The gap in Na₂MoO₄ amounts to 4.57 eV. With a gap of 2.25 eV, CoTiO₃ is a semiconductor.